- Pb0.92Ba0.08Nb2O6 (ceramic, poled, eps33 at constant stress, co-doped with Fe, W, La and Nb, 298 K): static permittivity (experimental) 290
- SnS (orthorhombic): static permittivity (experimental) 24
- Ca(Li0.2833Nb0.5667Ti0.15)O3 (ceramic, microwave frequency, oxygen-deficient O3-δ): static permittivity (experimental) 39
- BaF2 (at 7.9 GHz, 300 K): static permittivity (experimental) 7.35